Experimental results

TiO2 (P42/mnm, rutile, equatorial bond, for Ti-O) was studied experimentally, and its bond length equals 1.946 Å. HfSe2 (for Hf-Se) was studied experimentally, and its bond length equals 2.66 Å. As measured, CaB3O5(OH) (P21/c, fabianite, shortest B-O at tetrahedral B(2), for B-O) is found to have a bond length of 1.436 Å. PbS (Fm-3m, NaCl type, for Pb-S) was studied experimentally, and its bond length equals 2.962 Å. As measured, LiAlSiO4 (β-eucryptite, mean, tetrahedral Li3 site, for Li-O) is found to have a bond length of 2.017 Å. As measured, HBO2 (β, mean over BO4 tetrahedra, for B-O) is found to have a bond length of 1.472 Å. KH3(SeO4)2 (Se-OH bond, H2SeO4 unit, for Se-O) was studied experimentally, and its bond length equals 1.685 Å. As measured, Nb (for Nb-Nb) is found to have a bond length of 2.853 Å.